indium antimonide (InSb)
Band gap: 0.17 eV

Zn5In2S8
Band gap: 2.84 eV

tetraindium tritelluride (In4Te3)
Band gap: 0.48 eV

Ir3Y
Band gap: 0 eV